According to lab measurements, Al2O3 (along 60 degrees from hexagonal axis, 300 K) has a thermal conductivity of 46 W/(m K).
In the laboratory, ZrC (423 K) shows a thermal conductivity of 28.9 W/(m K).
According to lab measurements, CdTe (lattice part) has a thermal conductivity of 6.28 W/(m K).
According to lab measurements, Al (film, metallisation layer, typical value) has a thermal conductivity of 180 W/(m K).
In the laboratory, SiO2 (quartz, in the basal plane, 800 K) shows a thermal conductivity of 3.1 W/(m K).
According to lab measurements, AlN (pure, approximate value, 298 K) has a thermal conductivity of 300 W/(m K).
In the laboratory, Si (lattice part) shows a thermal conductivity of 150 W/(m K).
According to lab measurements, Ce (700 K) has a thermal conductivity of 17.6 W/(m K).
According to lab measurements, Al2O3 (ceramic, 99.9 wt% pure) has a thermal conductivity of 39 W/(m K).
According to lab measurements, Cd (298 K) has a thermal conductivity of 96.84 W/(m K).
In the laboratory, Ho (along c, 298 K) shows a thermal conductivity of 22.1 W/(m K).
In the laboratory, S (293 to 373 K) shows a thermal conductivity of 0.264 W/(m K).